Values from experiment

Experiments find that TaFe2 (P63/mmc, MgZn2 type (C14)) has a unit cell of a = 4.8 Å, c = 7.84 Å.

Experiment gives K2Sn(OH)6 (S1_2) a unit cell of a = 6.53 Å, c = 12.78 Å.

Experiments find that Tl4SiS4 (Tl4GeS4 type) has a unit cell of a = 12.518 Å, b = 11.241 Å, c = 7.567 Å.

Experiment gives PbWO4 (raspite) a unit cell of a = 5.58 Å, b = 5 Å, c = 13.64 Å.

Experiments find that Li0.951Ni1.049O2 (R-3m, α-NaFeO2 type) has a unit cell of a = 2.881 Å, c = 14.201 Å.

Experiment gives V3Si (cubic) a unit cell of a = 4.721 Å.

Experiment gives RbCuPdF5 (orthorhombic) a unit cell of a = 6.269 Å, b = 7.199 Å, c = 10.763 Å.

Experiments find that Co (P4132, ε (β-Mn type)) has a unit cell of a = 6.097 Å.

Experiment gives Sr2CoMoO6 (I4/m, powder, tetragonal double perovskite, 298 K) a unit cell of a = 5.565 Å, c = 7.948 Å.

Experiments find that Y3Ga5O12 (Ia-3d, garnet) has a unit cell of a = 12.27 Å.

Experiments find that Fe1.11Ni1.33Te2 (R3m, high-temperature rhombohedral (Fe,Ni)3Te2(h)) has a unit cell of a = 3.969 Å, c = 20.37 Å.

Experiments find that Ba(Fe0.5Mo0.5)O2.75 (Fm-3m, (NH4)3FeF6 structure (ordered perovskite)) has a unit cell of a = 8.08 Å.